composition, source, monoclinic angle β [°]
"P (violet phosphorus (Hittorf's, monoclinic, P2/n))", experimental, 97.776